Measured properties

| composition | bulk modulus [GPa], experimental |
|---|---|
| Pd (fcc) | 181 |
| Ni (300 K) | 183.6 |
| SrMoO4 (adiabatic, Hill average from single-crystal elastic constants) | 72.6 |
| K2NiF4 (powder, Murnaghan fit, 300 K) | 56.3 |
| C (diamond, adiabatic, from single-crystal constants, 298 K) | 443 |
| SrO (Fm-3m, NaCl type, mean cation polyhedral modulus, equals crystal's by symmetry) | 91 |
| (Mg0.92Fe0.075)2SiO4 (olivine, adiabatic, Hill average of single-crystal constants, 298 K) | 126.72 |
| Ru (measurement temperature between 1 and 300 K) | 320.8 |
| BaFe1.6Cr0.4As2 (I4/mmm, ThCr2Si2 type tetragonal, 298 K) | 46.5 |
| Al2Y | 80 |
| Ba8Si46 (Pm-3n, Type I clathrate) | 67 |
| YbSe (298 K) | 61 |